Laboratory data

Researchers measured GeO2 (3p3/2, for Ge) and found that its core-level binding energy is 125 eV. Researchers measured Ti (2p, metallic Ti, for Ti) and found that its core-level binding energy is 454.1 eV.